Laboratory data

Task: give the experimental result for CuGaSiTe4 (tetragonal, experimental density).
Answer: density 5.32 g/cm³

Task: give the experimental result for TaC.
Answer: density 14.6 g/cm³

Task: give the experimental result for U (238U isotope).
Answer: density 18.95 g/cm³

Q: What density has been measured for (ZrO2)0.91(Y2O3)0.09?
A: 5.9385 g/cm³.

Q: What density has been measured for CuAl2O4 (Fd-3m, spinel)?
A: 4.6 g/cm³.

Q: What density has been measured for Fe7SiO10 (P21/m, iscorite)?
A: 5.04 g/cm³.

Q: What density has been measured for As (R-3m, arsenic, X-ray density, 299 K)?
A: 5.776 g/cm³.

Q: What density has been measured for Al2SiO5 (andalusite, 298 K)?
A: 3.145 g/cm³.

Task: give the experimental result for CaSiO3 (wollastonite 1A).
Answer: density 2.975 g/cm³

Task: give the experimental result for CoGe (C2/m, Ni3Sn4 type).
Answer: density 8.24 g/cm³

Q: What density has been measured for TiO2 (I41/amd, anatase, given as specific gravity)?
A: 3.9 g/cm³.

Task: give the experimental result for In2Te3 (β, 300 K).
Answer: density 5.73 g/cm³

Q: What density has been measured for TiO2 (Pbca, brookite)?
A: 4.11 g/cm³.

Task: give the experimental result for Co3O4 (given as specific gravity).
Answer: density 6.07 g/cm³

Q: What density has been measured for FeS (P-62c, troilite, X-ray density from cell, ideal FeS composition)?
A: 4.841 g/cm³.

Q: What density has been measured for ZrH1.9 (ε)?
A: 5.6 g/cm³.

Task: give the experimental result for AgMg (beta', 200 K).
Answer: density 6.07 g/cm³

Task: give the experimental result for Mn3O4 (I41/amd, hausmannite, specific gravity of mineral).
Answer: density 4.81 g/cm³

Task: give the experimental result for LiF (Fm-3m, rock salt).
Answer: density 2.639 g/cm³

Q: What density has been measured for Hg3S2I2 (cubic)?
A: 6.77 g/cm³.

Q: What density has been measured for MgAl2O4 (Fd-3m, spinel, 298 K)?
A: 3.578 g/cm³.

Q: What density has been measured for Sr2Ge2Se5 (monoclinic, calculated from lattice parameters)?
A: 4.992 g/cm³.

Task: give the experimental result for Mg(NO3)2(H2O)2 (298 K).
Answer: density 2.0256 g/cm³

Q: What density has been measured for InGaZnO4 (amorphous, film)?
A: 5.9 g/cm³.

Task: give the experimental result for YP.
Answer: density 4.388 g/cm³

Task: give the experimental result for CaZr0.985Ti0.015O3 (theoretical X-ray density).
Answer: density 4.66 g/cm³

Q: What density has been measured for Al2O3 (R-3c, corundum, 298 K)?
A: 4.022 g/cm³.

Task: give the experimental result for Gd2SiO5 (P21/c, Ce-doped).
Answer: density 6.71 g/cm³

Q: What density has been measured for MgCl2 (298 K)?
A: 2.3 g/cm³.

Task: give the experimental result for Kr (solid, solid at melting point, 116 K).
Answer: density 2.826 g/cm³

Task: give the experimental result for Ba(NO2)2(H2O).
Answer: density 3.18 g/cm³

Q: What density has been measured for C (Fd-3m, diamond, gem quality, 293 K)?
A: 3.513 g/cm³.